ZnCe6Si2S14 is characterized by a band gap of 1.8 eV. Zn2Mo3O8 (E_g = 1.9 eV) is a semiconductor. CZGeSe (Cu2ZnGeSe4) possesses a band gap of around 1.63 eV. Cs2ZnGe3S8 exhibits a band gap of 3.32 eV.